As measured, Pb0.85Ca0.05Sr0.1Ti0.9Fe0.1O3 (ceramic, poled at 6 kV/mm, along poling axis, constant stress) is found to have a static permittivity of 200.
As measured, Ta2O5 (α, at 1 kHz, along c, 77 K) is found to have a static permittivity of 65.
PbSe (Fm-3m, NaCl type, 300 K) was studied experimentally, and its static permittivity equals 200.
LiNbO3 (constant stress, along c) was studied experimentally, and its static permittivity equals 28.7.